Reported measurements

According to lab measurements, FeSe (bulk, undoped, approximate) has a superconducting temperature of 8 K.
In the laboratory, YBa2Cu3O7 (oxygenated, printed for O6+x with 0<x<1) shows a superconducting temperature of 91 K.
In the laboratory, TlBa2CuO4.5 shows a superconducting temperature of 50 K.
In the laboratory, Os (hexagonal) shows a superconducting temperature of 0.66 K.
In the laboratory, NbN (approximate value) shows a superconducting temperature of 14 K.
In the laboratory, Ti0.18Zr0.82 (P63/mmc, A3) shows a superconducting temperature of 1 K.
According to lab measurements, HfOsAs has a superconducting temperature of 3.2 K.
In the laboratory, YBa2Cu3O7 (film, film on YSZ-buffered r-cut sapphire) shows a superconducting temperature of 88 K.